As measured, Mn (P4132, β, above 710 °C) is found to have a unit cell of a = 6.315 Å. Mn3Zn0.99N (polycrystal, antiperovskite, antiferromagnetic M_NTE phase, cubic subcell, 160 K) was studied experimentally, and its unit cell equals a = 3.912 Å. In0.53Ga0.47As (F-43m, zinc-blende, lattice-matched to InP, 300 K) was studied experimentally, and its unit cell equals a = 5.869 Å. Co(NH3)5(H2O)SO4Br (Fm-3m, K2PtCl6 type (J1_1)) was studied experimentally, and its unit cell equals a = 10.47 Å. As measured, O2Mn2F9 (123 K) is found to have a unit cell of a = 17.552 Å, b = 8.373 Å, c = 9.101 Å. As measured, Zn2Fe3(AsO4)3(OH)4(H2O)10 (mapimite) is found to have a unit cell of a = 11.415 Å, b = 11.259 Å, c = 8.661 Å. As measured, BaTiO3 (cubic) is found to have a unit cell of a = 4.031 Å. As measured, MgTa2O6 (trirutile) is found to have a unit cell of a = 4.713 Å, c = 9.187 Å. As measured, TaB2 (P6/mmm, C32 (AlB2 type)) is found to have a unit cell of a = 3.098 Å, c = 3.225 Å. As measured, Cu2ZnSiS4 (orthorhombic, wurtzite-derived) is found to have a unit cell of b = 6.39 Å. (NH4)2Co(SO4)2(H2O)6 (Tutton salt) was studied experimentally, and its unit cell equals a = 9.2 Å, b = 12.56 Å, c = 6.24 Å. As measured, BaRuO3 (film, 4H, epitaxial on (111) SrTiO3) is found to have a unit cell of a = 5.72 Å, c = 9.53 Å.